Laboratory data

- Mn4N: saturation moment per atom (measured) 0.24 μB
- Fe0.722Mn0.034Al0.244 (Fm-3m, DO3, ordered alloy): saturation moment per atom (measured) 1.05 μB
- CuCr2S4 (spinel): saturation moment per atom (measured) 0.654 μB
- Pt2F6 (R-3, LiSbF6 type, 4.2 K): saturation moment per atom (measured) 0.2 μB
- Co0.3Ni0.7: saturation moment per atom (measured) 0.97 μB
- La0.70Sr0.30MnO3 (rhombohedral): saturation moment per atom (measured) 0.7 μB
- EuS (Fm-3m, NaCl type, low temperature): saturation moment per atom (measured) 3.5 μB
- Y2Co13SiB (295 K): saturation moment per atom (measured) 0.818 μB
- EuS (extrapolated to 0 K, 0 K): saturation moment per atom (measured) 3.45 μB
- GdCo5 (P6/mmm, CaCu5 type): saturation moment per atom (measured) 0.267 μB
- Ce0.97Co0.03O2 (film, 3% Co-doped CeO2 film, origin of ferromagnetism uncertain): saturation moment per atom (measured) 0.061 μB
- Co2MnSi: saturation moment per atom (measured) 1.27 μB
- Cr0.5Co0.5Ge4 (powder, pseudo-tetragonal, beta-NiHg4-related, extrapolated to 0 K): saturation moment per atom (measured) 0.006 μB
- Mn1.01Fe1.99O3.999 (extrapolated to 0 K, 0 K): saturation moment per atom (measured) 0.654 μB
- GdNi2 (Fd-3m, MgCu2 type): saturation moment per atom (measured) 2.23 μB
- LaMnO3.1 (polycrystal, per Mn; cation-deficient, equal La and Mn vacancies, 5 K): saturation moment per atom (measured) 0.598 μB
- ErFe2H5: saturation moment per atom (measured) 0.45 μB
- CrTe (P63/mmc, NiAs type, possibly lowered by interstitials or spiral order): saturation moment per atom (measured) 1.2 μB
- Fe (Im-3m, bcc, from saturation magnetisation at 0 K): saturation moment per atom (measured) 2.2 μB
- Fe (Im-3m, bcc, low temperature): saturation moment per atom (measured) 2.2 μB
- Bi0.9Nd0.1FeO3 (rhombohedral, weak ferromagnetic moment, approximate, after thermomagnetic annealing, 298 K): saturation moment per atom (measured) 0.0006 μB
- Cu2MnIn (printed as average moment per Mn atom): saturation moment per atom (measured) 0.9 μB
- Sr2Fe0.92V0.08MoO6 (polycrystal, extrapolated to 1/H = 0; partial B-site antisite disorder, 5 K): saturation moment per atom (measured) 0.288 μB
- CuFe2O4 (spinel, quenched from 1000 C, partly inverse cation distribution): saturation moment per atom (measured) 0.366 μB